Ag2Te (low-temperature monoclinic, 295 K) | measured | monoclinic angle β 124 °
K2Th(MoO4)3 (monoclinically distorted scheelite, cell with a 17.626 A) | measured | monoclinic angle β 106 °
Pb2(UO2)(TeO3)3 (monoclinic) | measured | monoclinic angle β 91 °
Cd2Zn(PO4)2 (graftonite) | measured | monoclinic angle β 100 °
Na4Co5.63Al0.91(AsO4)6 (monoclinic) | measured | monoclinic angle β 106 °
(NH4)2Cd2(SeO4)3(H2O)3 | measured | monoclinic angle β 94 °
KAl2(Si3AlO10)(OH)2 (muscovite, 298 K) | measured | monoclinic angle β 96 °
Na2CaMg5Si8O22F2 (fluor-richterite, tremolite type) | measured | monoclinic angle β 104 °